Researchers measured PdSbSe (P213, at 470 nm, milotaite, natural) and found that its reflectance is 49 %.

Researchers measured Cu5FeS4 (bornite, visible light) and found that its reflectance is 22 %.

Researchers measured Si (at 254 nm) and found that its reflectance is 66 %.

When Ag (film, at 400 nm) is measured, the reflectance is 96 %.

Researchers measured TiO2 (P42/mnm, at 650 nm, rutile) and found that its reflectance is 19 %.

When Cu5FeS4 (Pbca, at 700 nm, bornite) is measured, the reflectance is 31 %.

When Ag2S (P21/c, at 700 nm, acanthite) is measured, the reflectance is 26 %.

Researchers measured Fe (at 1400 nm) and found that its reflectance is 74 %.

Researchers measured V2O3 (karelianite, visible light) and found that its reflectance is 18 %.

When Rh (at 2000 nm, polished surface) is measured, the reflectance is 92 %.

Researchers measured Fe3C (visible light) and found that its reflectance is 56 %.

When Pb21Sb23S55Cl (at 400 nm, dadsonite, R1, lower of two polarised values) is measured, the reflectance is 44 %.

When Zn (at 668 nm, computed from measured optical constants) is measured, the reflectance is 73 %.

Researchers measured Ge (at 500 nm, typical value, 298 K) and found that its reflectance is 49 %.

When Ni (at 650 nm, polished surface) is measured, the reflectance is 67 %.

When Cu (at 193 nm) is measured, the reflectance is 34 %.

When Rh (film, at 220 nm, normal incidence, mirror coating) is measured, the reflectance is 58 %.

Researchers measured Fe2O3 (R-3c, at 370 nm, hematite, mean of natural grains, unpolarised, specular) and found that its reflectance is 28 %.

Researchers measured Cu (at 370 nm, native copper, mean, unpolarised) and found that its reflectance is 42 %.

When CuBiS2 (emplectite, white light (3050 K source), relative to pyrite 54.5%, mean over orientations, 298 K) is measured, the reflectance is 38 %.

Researchers measured FeAsS (arsenopyrite, green light, mean over orientations) and found that its reflectance is 49 %.

When Mo (Im-3m, at 10000 nm, bcc) is measured, the reflectance is 93 %.

Researchers measured Pt (film, at 1500 nm, electrolytically deposited, normal incidence) and found that its reflectance is 78 %.

Researchers measured Ag4MnSb2S6 (P21/c, at 640 nm, samsonite, R1, lower value of anisotropic polished section) and found that its reflectance is 27 %.